composition	activation energy of diffusion (measured) [eV]
ZnS (for Mn)	2.46
InAs (for Cd, 923 to 1173 K)	1.15
Pd (fcc, self-diffusion, for Pd)	2.76
InP (for Ag, 773 to 1173 K)	0.59
ZnO (deuterium, trap-limited diffusion model, hydrothermal ZnO, for H, 573 to 673 K)	0.85
ZnCr2O4 (Fd-3m, spinel, 51Cr tracer, for Cr)	3.52
Si (for Al)	3.3564
Ni (bulk self-diffusion, for Ni)	2.96